compound	band gap (measured) [eV]
Al2Se3	3.1
GaAs (bulk)	1.43
ZnSe (F-43m, zinc blende)	2.68
Cu2O (Pn-3m, 4.2 K)	2.17
Si (298 K)	1.09
Mg2Si (cubic)	0.77
Ti2O3 (α, approximate value)	0.1
La2O3	5.4
CdTe (F-43m, sphalerite, direct, approximate value at 0 K, optical absorption and photo-emf, 0 K)	1.57
Y4S3(Si2O7) (approximate)	3.6
GaSb (F-43m, zincblende, 300 K)	0.7
Cs2TiBr6 (indirect)	1.8
SiC (6H, indirect)	3.0
GaAs (F-43m, zinc blende, 0 K)	1.52
SiO2 (amorphous, film, approximate, thermal oxide)	9.0
AgBr (Fm-3m, NaCl type, indirect, 0 K)	2.68